Reported measurements

| formula | refractive index, experimental |
|---|---|
| MgO (polycrystal, at 4250 nm, hot-pressed) | 1.6612 |
| Zn12(UO2)Ca(CO3)3(OH)22(H2O)4 (at 589 nm, znucalite, greatest principal value) | 1.621 |
| K3Li2Nb5O15 (at 632.8 nm, in the basal plane, 303 K) | 2.277 |
| Na2ZrSi2O7 (at 589 nm, parakeldyshite, least principal value) | 1.67 |
| Zn2SiO4 (at 589 nm, biaxial form, least principal value) | 1.685 |
| Mg3La2(NO3)12(H2O)24 (at 589 nm, in the basal plane) | 1.522 |
| CaSO4 (Cmcm, at 589 nm, anhydrite, greatest principal value, 218 K) | 1.6144 |
| SrAl2(CO3)2(OH)4(H2O) (Pnma, at 589 nm, strontiodresserite, middle principal value) | 1.583 |
| Mg2SiO4 (at 589 nm, forsterite, single value) | 1.63 |
| Mg3Si4O10(OH)2 (C2/c, at 589 nm, talc 2M, middle principal value) | 1.58 |
| AgCl (at 589 nm, 298 K) | 2.07 |
| Na2Mg(SO4)2(H2O)4 (at 589 nm, least principal value) | 1.481 |
| Na8Al6Si6O24SO4 (at 589 nm, nosean) | 1.495 |
| ZnS (transparency range) | 2.29 |
| SiO2 (α-quartz) | 1.55 |
| AgGaS2 (at 633 nm, in the basal plane) | 2.551 |